- Cs2CuCl4 (component perpendicular to the complex's 4-fold axis, for Cu, along perpendicular to 4-fold axis of CuCl4, 300 K): effective paramagnetic moment (lab-measured) 1.8 μB